Experiments find that TiNi (martensite, monoclinic, unique axis c, gamma 96.8 deg) has a unit cell of a = 2.885 Å, b = 4.622 Å, c = 4.12 Å.

Experiments find that Pr2LiGe6 has a unit cell of a = 4.127 Å, b = 21.052 Å, c = 4.346 Å.

Experiments find that KCaAl3Si3O12(H2O)5 (willhendersonite, triclinic cell, Terni (San Venanzo) sample) has a unit cell of a = 9.138 Å, b = 9.178 Å, c = 9.477 Å.

Experiments find that RbTiOAsO4 has a unit cell of c = 10.765 Å.

Experiments find that Ta5Si3 (I-42m, Nb5Si3 type) has a unit cell of a = 6.5 Å, c = 11.84 Å.

Experiment gives YbBa2Cu3O7 (orthorhombic) a unit cell of b = 3.884 Å.

Experiment gives Li11Si2PS12 (tetragonal) a unit cell of a = 8.691 Å, c = 12.57 Å.

Experiments find that AuMg (cubic) has a unit cell of a = 3.266 Å.

Experiments find that CoCO3 (R-3c, cobaltocalcite) has a unit cell of a = 4.68 Å.

Experiment gives Ag3AsS3 (R3c, proustite) a unit cell of a = 10.77 Å, c = 8.67 Å.

Experiments find that KHg(SCN)3 (monoclinic) has a unit cell of a = 11.081 Å, b = 4.07 Å, c = 10.915 Å.

Experiment gives MgSiH2O4 (phase H) a unit cell of a = 4.733 Å, b = 4.325 Å, c = 2.842 Å.

Experiments find that VTe (P63/mmc, NiAs type) has a unit cell of a = 3.94 Å, c = 6.13 Å.

Experiment gives Na2SO4 (orthorhombic) a unit cell of a = 5.862 Å, b = 12.315 Å, c = 9.77 Å.

Experiment gives Cu2MnSiS4 (orthorhombic) a unit cell of b = 6.442 Å.

Experiment gives Li2Si2O5 (orthorhombic) a unit cell of a = 5.8 Å, b = 14.66 Å, c = 4.806 Å.